Experimental results

formula, source, diffusion prefactor D0 [cm²/s]
"W (polycrystal, wires, 99.86% purity, for C, 2073 to 3073 K)", measured, 0.00922
"Cu (Fm-3m, fcc, for Cu)", measured, 0.31
Li (for Li), measured, 0.39
"SiO2 (amorphous, ion implanted, N2 anneal, for As)", measured, 67.25
"GaAs (anomalous diffusion, for Cd, 1123 to 1423 K)", measured, 0.05
"Mo0.176W0.824 (chemical interdiffusion, composition converted from wt%, for W, 2273 to 2773 K)", measured, 0.05
"V (polycrystal, for Zr, 1578 to 1888 K)", measured, 81
"Ti (P63/mmc, α, for N, 1173 to 1773 K)", measured, 0.012